Reported measurements

As measured, SiC (P63mc, (0001) face, 4H, n-type, as-deposited, ideality 1.17, with Ti) is found to have a Schottky barrier for electrons of 0.91 eV.
As measured, SiO2 (amorphous, film, thermal oxide on (100) Si, with Ni) is found to have a Schottky barrier for electrons of 3.7 eV.
Si ((001) face, n-type, laterally homogeneous, image-force lowering not corrected, with Au) was studied experimentally, and its Schottky barrier for electrons equals 0.83 eV.
GaAs (with Pt, 300 K) was studied experimentally, and its Schottky barrier for electrons equals 0.84 eV.
As measured, Si ((001) face, laterally homogeneous, image-force corrected, with Au) is found to have a Schottky barrier for electrons of 0.81 eV.
GaAs (n-type, no heat treatment, with Au) was studied experimentally, and its Schottky barrier for electrons equals 0.88 eV.
As measured, SiO2 (metal Fermi level to SiO2 conduction band edge, MOS structure, with Au) is found to have a Schottky barrier for electrons of 4.1 eV.
ZnO ((0001) face, Zn-polar, ideality factor 1.17, with Au) was studied experimentally, and its Schottky barrier for electrons equals 0.71 eV.
Si (n-type, with Pt, 300 K) was studied experimentally, and its Schottky barrier for electrons equals 0.83 eV.
ZnS (n-type; average where reported values spread, with Cu, 300 K) was studied experimentally, and its Schottky barrier for electrons equals 1.75 eV.
As measured, GaAs ((100) face, n-type, with Al) is found to have a Schottky barrier for electrons of 0.85 eV.
Si (n-type, with Au) was studied experimentally, and its Schottky barrier for electrons equals 0.75 eV.
ZnO (nonpolar face, vacuum-cleaved, with Ag) was studied experimentally, and its Schottky barrier for electrons equals 0.68 eV.
Si ((100) face, 60 s wet etched, effective barrier, ideality factor 2.2, with Au, 298 K) was studied experimentally, and its Schottky barrier for electrons equals 0.68 eV.
As measured, SiC (P63mc, (0001) face, 4H, annealed at 500 C, with Ti) is found to have a Schottky barrier for electrons of 1.32 eV.
Al0.48In0.52As (2.4e+16 carriers per cm³, n-type, with Au) was studied experimentally, and its Schottky barrier for electrons equals 0.73 eV.
Si ((111) face, epitaxial hexagonal YSi2, with YSi2) was studied experimentally, and its Schottky barrier for electrons equals 0.36 eV.
As measured, SiC (P63mc, 4e+15 carriers per cm³, 4H, n-type epilayer, contact annealed at 500 C, ideality factor 1.021, with Mo, 298 K) is found to have a Schottky barrier for electrons of 1.36 eV.
As measured, Si ((001) face, n-type, not corrected for image-force lowering, with CrSi2) is found to have a Schottky barrier for electrons of 0.66 eV.
As measured, GaAs ((110) face, in situ cleaved, n-type, with Ag) is found to have a Schottky barrier for electrons of 0.89 eV.
CdTe (n-type, highest reported value, with Ni, 300 K) was studied experimentally, and its Schottky barrier for electrons equals 0.83 eV.
As measured, SiC (P63mc, 6H, n-type, annealed 600 C 30 min, Au/Ta-Si-N overlayers, ideality 1.18, with TaSi2) is found to have a Schottky barrier for electrons of 0.62 eV.
Si ((111) face, n-type, epitaxial type B NiSi2, with NiSi2) was studied experimentally, and its Schottky barrier for electrons equals 0.77 eV.
As measured, CdSe (vacuum cleaved, with Ag, 300 K) is found to have a Schottky barrier for electrons of 0.43 eV.
Si (n-type, approximate value, with PtSi) was studied experimentally, and its Schottky barrier for electrons equals 0.9 eV.
GaAs ((100) face, 6.4e+16 carriers per cm³, n-type, electrodeposited Ru contact, unannealed, with Ru, 298 K) was studied experimentally, and its Schottky barrier for electrons equals 1.09 eV.
As measured, InP ((110) face, clean surface before H2S exposure; n-type implied, with Au) is found to have a Schottky barrier for electrons of 0.5 eV.
Si (n-type, approximate, with Cr, 300 K) was studied experimentally, and its Schottky barrier for electrons equals 0.61 eV.
As measured, GaN (film, n-type, unintentionally doped, approximate value, with Pt) is found to have a Schottky barrier for electrons of 0.8 eV.
Si ((111) face, n-type Si, type B epitaxial NiSi2 (rotated 180 deg about normal), with NiSi2) was studied experimentally, and its Schottky barrier for electrons equals 0.79 eV.
As measured, SiC (P63mc, 6H, n-type, linear fit in T, with Co, 300 K) is found to have a Schottky barrier for electrons of 1.39 eV.
Si ((100) face, n-type Si, with PtSi) was studied experimentally, and its Schottky barrier for electrons equals 0.85 eV.